Laboratory data

Measurements on Mg3Pb3TeAs2O14 (polycrystal, trigonal) yield a unit cell of a = 8.537 Å, c = 5.246 Å.
Measurements on Zr (Im-3m, bcc, high-temperature allotrope) yield a unit cell of a = 3.61 Å.
By experiment, one obtains for Cr2NiS4 (Cr3S4 type, body-centred I2/m cell) a unit cell of a = 5.94 Å, b = 3.42 Å, c = 11.14 Å.
Measurements on Ga (α, orthorhombic) yield a unit cell of a = 4.519 Å, b = 7.657 Å, c = 4.526 Å.
Measurements on Nb (bcc) yield a unit cell of a = 3.29 Å.
Measurements on CaSO4 (anhydrite, Bbmn setting) yield a unit cell of a = 6.238 Å, b = 6.991 Å, c = 6.996 Å.
Measurements on NaInS2 (R-3m, α-NaFeO2 type) yield a unit cell of a = 3.803 Å, c = 19.89 Å.
Measurements on SrTi0.85Fe0.15O3 (film, perovskite, strained sol-gel polycrystalline film on LaNiO3/Si(100), nominal composition, 298 K) yield a unit cell of a = 3.882 Å.
By experiment, one obtains for Mg0.73Fe0.33Al1.93O4 (Fd-3m, spinel, pleonaste with traces of Ti) a unit cell of a = 8.117 Å.
Measurements on La0.6Sr0.4Co0.2Fe0.8O2.85 (Pm-3m, cubic perovskite, reduced at 900 C in H2/Ar and quenched) yield a unit cell of a = 3.894 Å.
Measurements on Ag0.917Sn0.083 (291 K) yield a unit cell of a = 4.113 Å.
By experiment, one obtains for Mg3Si2O5(OH)4 (lizardite) a unit cell of a = 5.31 Å, b = 9.2 Å.
By experiment, one obtains for Hg3In2Te6 (sphalerite type, low-temperature modification, ordered, tripled cubic cell) a unit cell of a = 18.87 Å.
Measurements on Pb14Sb30O5S54 (scainiite, monoclinic) yield a unit cell of b = 8.148 Å.
By experiment, one obtains for Cd(OH)1.75Cl0.25 (CdI2 type) a unit cell of a = 3.53 Å, c = 5.03 Å.
By experiment, one obtains for Cs2YbCl5 (powder, Cs2DyCl5 type) a unit cell of a = 15.147 Å, b = 9.456 Å, c = 7.408 Å.
By experiment, one obtains for Zr2O(PO4)2 a unit cell of a = 6.624 Å, b = 8.637 Å, c = 11.872 Å.
Measurements on Pb0.5Fe3(SO4)2(OH)6 (plumbojarosite, trigonal) yield a unit cell of a = 7.315 Å.
By experiment, one obtains for Li1.6Mn0.8Ni0.2O2.6 (R-3m, powder, α-NaFeO2 type) a unit cell of a = 2.852 Å, c = 14.225 Å.
Measurements on Cu12As4S13 (tennantite, tetrahedrite type) yield a unit cell of a = 10.19 Å.
Measurements on B (polycrystal, tetragonal, 192-atom cell) yield a unit cell of a = 10.12 Å, c = 14.14 Å.
Measurements on N (P63/mmc, β, below -210.00 C) yield a unit cell of a = 4.05 Å, c = 6.604 Å.
Measurements on CuNd3SiS7 (hexagonal) yield a unit cell of a = 10.08 Å.
Measurements on Ca4B4(BO4)(SiO4)3(OH)3(H2O) (bakerite) yield a unit cell of a = 4.82 Å, b = 7.6 Å, c = 9.6 Å.
Measurements on NdNiSi2 (CeNiSi2 type) yield a unit cell of a = 4.105 Å, b = 16.45 Å, c = 4.012 Å.
By experiment, one obtains for Gd2S3 (α) a unit cell of c = 3.932 Å.
Measurements on BN (B12) yield a unit cell of a = 2.51 Å, c = 6.69 Å.
Measurements on Nd(BrO3)3(H2O)9 (P63mc) yield a unit cell of a = 11.73 Å, c = 6.76 Å.
Measurements on CuO (tenorite, 299 K) yield a unit cell of a = 4.684 Å, b = 3.425 Å, c = 5.129 Å.
By experiment, one obtains for CrUS3 (ScYS3 type, Pnam setting) a unit cell of a = 7.163 Å, b = 6.095 Å, c = 8.851 Å.
Measurements on ZnIn2Te4 (tetragonal) yield a unit cell of a = 6.122 Å, c = 12.24 Å.
By experiment, one obtains for Na2K2Cu(MoO4)3 (powder, triclinic) a unit cell of a = 7.501 Å, b = 9.341 Å, c = 9.367 Å.